Values from experiment

Researchers measured Sm3Fe24.0Cr5.0H4.2 (C2/m, powder) and found that its Curie temperature is 474 K.

Researchers measured Ni93.0Co0.4V6.4 (polycrystal) and found that its Curie temperature is 325 K.

When Dy (first-order transition from helical antiferromagnet) is measured, the Curie temperature is 90 K.

When La0.67Ca0.33MnO3 (film, perovskite, thick film on alumina, painted and fired) is measured, the Curie temperature is 240 K.

When Rh2MnPb (Fm-3m, L2_1 Heusler) is measured, the Curie temperature is 335 K.

When YbTiO3 (perovskite) is measured, the Curie temperature is 36 K.

Researchers measured GdCo3.55 (amorphous, film, fast heating, film partly crystallised above 600 K) and found that its Curie temperature is 880 K.

Researchers measured SmNi3MnB and found that its Curie temperature is 210 K.

Researchers measured CoCrFeO4 (Fd-3m, spinel) and found that its Curie temperature is 430 K.

Researchers measured PrFeNi4 and found that its Curie temperature is 263 K.

When Fe7Se8 (ordered NiAs type) is measured, the Curie temperature is 425 K.

Researchers measured Sm9Fe71B20 (amorphous, film, approximate) and found that its Curie temperature is 585 K.